In the laboratory, Ge (acceptor, for Ga) shows a defect level above the valence band of 0.011 eV.
According to lab measurements, GaN (acceptor, for C) has a defect level above the valence band of 0.89 eV.
In the laboratory, Si (lower Zn level, for Zn) shows a defect level above the valence band of 0.31 eV.
In the laboratory, Si (donor, pair axis <111>, for Cr-Ga pair) shows a defect level above the valence band of 0.48 eV.
According to lab measurements, Ge (first of two acceptor levels, for vacancy-phosphorus pair) has a defect level above the valence band of 0.31 eV.
According to lab measurements, GaAs (HL1 level, thermal emission enthalpy, for Cr, 330 to 370 K) has a defect level above the valence band of 0.89 eV.
In the laboratory, CdSe (donor (0/+), substitutional on cation site, for Fe) shows a defect level above the valence band of 0.64 eV.
According to lab measurements, GaAs (H0 trap, apparent activation energy, suggested identity, for As vacancy-As interstitial pair) has a defect level above the valence band of 0.06 eV.